Measured properties

Ge (300 K) was studied experimentally, and its hole mass equals 0.37 m_e. Bi2Te3 (6 equivalent valleys, band curvature mass, longitudinal, 298 K) was studied experimentally, and its hole mass equals 0.21 m_e. Ge (Fd-3m, diamond, along [001], heavy holes) was studied experimentally, and its hole mass equals 0.2 m_e. HgTe (weighted average) was studied experimentally, and its hole mass equals 0.4 m_e. Cu3SbSe4 (320 K) was studied experimentally, and its hole mass equals 0.73 m_e. As measured, ZnTe (along [100], heavy holes) is found to have a hole mass of 0.64 m_e. As measured, PbTe (conductivity mass, band edge, from mt and ml, 4 K) is found to have a hole mass of 0.032 m_e. As measured, GaP (along [111], heavy holes, 300 K) is found to have a hole mass of 0.67 m_e. Ge (averaged over directions, heavy holes, 4 K) was studied experimentally, and its hole mass equals 0.3 m_e. GaSe (P63/mmc, hexagonal, along c) was studied experimentally, and its hole mass equals 0.2 m_e. As measured, GaAs (F-43m, zinc-blende, light holes) is found to have a hole mass of 0.087 m_e. InSb (light holes, 4 K) was studied experimentally, and its hole mass equals 0.015 m_e.